Measured properties

Measurements on U (γ, for Co, 1050 to 1350 K) yield a diffusion prefactor D0 of 0.00035 cm²/s. Measurements on Ti (Im-3m, β, for Co, 1173 to 1523 K) yield a diffusion prefactor D0 of 0.012 cm²/s. Measurements on InAs (for Mg) yield a diffusion prefactor D0 of 2e-06 cm²/s. Measurements on Cu (polycrystal, for Nb, 1080 to 1179 K) yield a diffusion prefactor D0 of 2 cm²/s. Measurements on Be (chemical diffusion, dilute solute, for H, 473 to 1273 K) yield a diffusion prefactor D0 of 2.3e-07 cm²/s. Measurements on Si (tritium isotope, for H, 673 to 773 K) yield a diffusion prefactor D0 of 4.2e-05 cm²/s. Measurements on Ti (polycrystal, β, for Mo, 1373 to 1833 K) yield a diffusion prefactor D0 of 0.24 cm²/s. Measurements on Fe (Im-3m, polycrystal, α, paramagnetic, for Co, 1103 to 1161 K) yield a diffusion prefactor D0 of 9.5 cm²/s. Measurements on Fe0.77Ni0.23 (γ, 0-0.1 wt% C, for C, 1123 to 1373 K) yield a diffusion prefactor D0 of 0.32 cm²/s. By experiment, one obtains for Fe0.9096Si0.0904 (for Si) a diffusion prefactor D0 of 1.8 cm²/s. By experiment, one obtains for Fe (for C, 889 to 1117 K) a diffusion prefactor D0 of 2.2 cm²/s. By experiment, one obtains for Zr (Im-3m, polycrystal, β, for Rb, 1153 to 1303 K) a diffusion prefactor D0 of 0.00088 cm²/s. Measurements on Si (neutral-vacancy component only, for Sb) yield a diffusion prefactor D0 of 0.21 cm²/s. Measurements on Au (0-8.8 at% Ag, for Ag, 1073 to 1293 K) yield a diffusion prefactor D0 of 0.047 cm²/s. By experiment, one obtains for NaF (Fm-3m, NaCl type, for F, 903 to 1213 K) a diffusion prefactor D0 of 40000 cm²/s. Measurements on Nb (intrinsic diffusion coefficient, for V, 1677 to 2023 K) yield a diffusion prefactor D0 of 2.9 cm²/s. Measurements on Ag0.665Au0.134Pd0.204 (partial chemical diffusion coefficient, direct term, Pd as dependent component, for Ag, 898 to 1313 K) yield a diffusion prefactor D0 of 0.61 cm²/s. Measurements on W (for Th, 2273 K) yield a diffusion prefactor D0 of 1 cm²/s. Measurements on Fe (polycrystal, α, for Fe, 1082 to 1162 K) yield a diffusion prefactor D0 of 5.4 cm²/s. Measurements on ZrO2 (for O, 873 to 1273 K) yield a diffusion prefactor D0 of 0.023 cm²/s. By experiment, one obtains for Cu0.84Al0.16 (for Al) a diffusion prefactor D0 of 253 cm²/s. Measurements on Pu0.4Zr0.6 (εβ, intrinsic diffusion in a concentration gradient, for Zr, 973 to 1173 K) yield a diffusion prefactor D0 of 0.2 cm²/s. By experiment, one obtains for SiO2 (amorphous, for N2, 973 to 1273 K) a diffusion prefactor D0 of 0.0001 cm²/s. By experiment, one obtains for Fe (Im-3m, α, bcc, ferromagnetic range, for Co) a diffusion prefactor D0 of 7.2 cm²/s. By experiment, one obtains for Ge (for As) a diffusion prefactor D0 of 13 cm²/s. Measurements on Fe2O3 (R-3c, hematite, 4He, natural, radius 60 um, for He) yield a diffusion prefactor D0 of 2.31e-05 cm²/s. By experiment, one obtains for Ta (for Ta) a diffusion prefactor D0 of 0.12 cm²/s. Measurements on W (for C, 1975 to 2000 K) yield a diffusion prefactor D0 of 0.31 cm²/s. By experiment, one obtains for InSb (for Cd) a diffusion prefactor D0 of 1e-05 cm²/s. By experiment, one obtains for Zr (α, for O, 673 to 1773 K) a diffusion prefactor D0 of 5.2 cm²/s. Measurements on Cu0.407Ni0.279Zn0.314 (polycrystal, for Zn, 1033 to 1249 K) yield a diffusion prefactor D0 of 1.1 cm²/s. Measurements on Ti (P63/mmc, α, dilute, for H, 773 to 1097 K) yield a diffusion prefactor D0 of 0.018 cm²/s.